Laboratory data

SrMn0.5Sb0.5O3 (tetragonal distorted perovskite, approximate) was studied experimentally, and its Néel temperature equals 10 K.